Laboratory data

## RbMgCoF6 (Fd-3m, RbNiCrF6 type)
Lab-measured results
unit cell: a = 10.19 Å

## SiO2 (quartz)
Lab-measured results
unit cell: a = 4.93 Å